Reported measurements

As measured, PtF5 (for Pt) is found to have an effective paramagnetic moment of 2 μB. TmRu2Si2 (for Tm) was studied experimentally, and its effective paramagnetic moment equals 7.4 μB. Ho (apparent moment at ordinary temperatures, for Ho) was studied experimentally, and its effective paramagnetic moment equals 11 μB. YBa2Cu2.7Co0.3O7.09 (tetragonal 1-2-3, for Co) was studied experimentally, and its effective paramagnetic moment equals 3.4 μB.